Sr2FeMoO6 (tetragonal double perovskite, low temperature, reduced by Fe/Mo antisite defects) | measured | saturation moment per atom 0.36 μB
MnRuAs (P-62m, Fe2P type) | measured | saturation moment per atom 1.3 μB
SmNi2.5Fe1.5B (polycrystal, 300 K) | measured | saturation moment per atom 0.33 μB
Sn0.95Co0.05O2 (film, printed per Co atom; magnetism possibly defect-related) | measured | saturation moment per atom 0.125 μB
CrVF5 (4.2 K) | measured | saturation moment per atom 0.11 μB
Fe0.406Ni0.594 | measured | saturation moment per atom 1.501 μB
Tm (field-induced ferromagnetic state, low temperature, along c) | measured | saturation moment per atom 7.1 μB
Ni (crystalline element) | measured | saturation moment per atom 0.6 μB